{"formula": "Sn (tetragonal, mineral specific gravity)", "source": "experimental", "density [g/cm³]": 7.3}
{"formula": "Rb3Bi (cubic, X-ray density)", "source": "experimental", "density [g/cm³]": 4.27}
{"formula": "K2SO4 (large crystals, 303 K)", "source": "experimental", "density [g/cm³]": 2.6563}
{"formula": "Fe2O3 (hematite, specific gravity)", "source": "experimental", "density [g/cm³]": 5.3}
{"formula": "Sn(SeO3)2 (α, cubic, calculated from X-ray cell)", "source": "experimental", "density [g/cm³]": 4.534}
{"formula": "KAlSi3O8 (orthoclase, approximate specific gravity)", "source": "experimental", "density [g/cm³]": 2.5}
{"formula": "Pu2Co17 (P63/mmc, Th2Ni17 type)", "source": "experimental", "density [g/cm³]": 10.1}
{"formula": "Gd4Si3O12 (hexagonal)", "source": "experimental", "density [g/cm³]": 6.29}
{"formula": "KAl2(AlSi3O10)(OH)2 (C2/c, muscovite, specific gravity)", "source": "experimental", "density [g/cm³]": 2.8}
{"formula": "Se (amorphous, 298 K)", "source": "experimental", "density [g/cm³]": 4.3}
{"formula": "Na3Pb2(SO4)3Cl (P63/m, caracolite, from X-ray cell)", "source": "experimental", "density [g/cm³]": 4.5}
{"formula": "Fe2B", "source": "experimental", "density [g/cm³]": 7.32}